Laboratory data

CaFeSiO4 (Pnma, at 589 nm, kirschsteinite, olivine type, synthetic, least principal value) was studied experimentally, and its refractive index equals 1.696.
As measured, LiIO3 (at 633 nm, hexagonal, class 6, in the basal plane) is found to have a refractive index of 1.88.
Al6Si2O13 (at 589 nm, mullite, synthetic, greatest principal value) was studied experimentally, and its refractive index equals 1.654.
As measured, Fe2O3 (at 589 nm, hexagonal, along c) is found to have a refractive index of 2.94.
As measured, Al2O3 (R-3c, at 110254 nm, sapphire, in the basal plane) is found to have a refractive index of 3.1019.
ZrO2 (film, at 632.8 nm, anodic oxide film grown on Zr, 298 K) was studied experimentally, and its refractive index equals 2.17.
As measured, PbCO3 (at 589 nm, cerussite, single value) is found to have a refractive index of 2.08.
Al2O3 (at 5000 nm) was studied experimentally, and its refractive index equals 1.6266.
As measured, Cs2Fe(SO4)2(H2O)6 (at 434 nm, middle principal value) is found to have a refractive index of 1.5137.
As measured, Tl (film, at 420 nm) is found to have a refractive index of 0.8099.
CaCO3 (R-3c, at 589 nm, calcite, average over directions) was studied experimentally, and its refractive index equals 1.57.
As measured, KCl (infrared optical material) is found to have a refractive index of 1.47.